Researchers measured YScS3 (YScS3 type) and found that its unit cell is a = 7 Å, b = 6.36 Å, c = 9.46 Å. When Ba2CuO2I is measured, the unit cell is a = 11.04 Å, b = 4.37 Å, c = 13.98 Å. Researchers measured Mg2Al4Si5O18 (cordierite, orthorhombic) and found that its unit cell is a = 9.72 Å, b = 17.06 Å, c = 9.34 Å. When Li3Bi (Fm-3m, Fe3Si type) is measured, the unit cell is a = 6.722 Å. When NbS2Cl2 (NbS2Cl2 type, monoclinic, C2/m cell) is measured, the unit cell is a = 6.27 Å. When TiAl3 (tetragonal) is measured, the unit cell is c = 8.59 Å. Researchers measured Sr8La0.5Nd1.5(PO4)4(SiO4)2F2 (P63/m, powder, apatite) and found that its unit cell is a = 9.72 Å, c = 7.267 Å. Researchers measured ZrW2O8 (cubic) and found that its unit cell is a = 9.159 Å. When Cu0.75Co0.25(OH)1.5Cl0.5 (CdI2 type) is measured, the unit cell is a = 3.18 Å, c = 5.77 Å. When TaN (hexagonal) is measured, the unit cell is a = 5.19 Å, c = 2.91 Å. Researchers measured Ge (P41212, γ, tP12, metastable, recovered from above 12 GPa, 298 K) and found that its unit cell is a = 5.93 Å, c = 6.98 Å. Researchers measured Ti3Sb (Pm-3n, A15) and found that its unit cell is a = 5.223 Å. When NiS (millerite) is measured, the unit cell is a = 9.591 Å, c = 3.145 Å. Researchers measured Li4P4O12(H2O)5 and found that its unit cell is a = 17.073 Å, b = 17.029 Å, c = 13.554 Å. When PbZn(BP2O8(OH)) (triclinic) is measured, the unit cell is a = 5.217 Å, b = 7.843 Å, c = 8.32 Å. Researchers measured GaS0.2Se0.8 (ε-GaSe type) and found that its unit cell is a = 3.719 Å, c = 15.889 Å.